The gap of Ti0.95Zr0.05O2 is around 2.81 eV. Zr0.25Nb0.75 has a gap of 0 eV. It is a metal.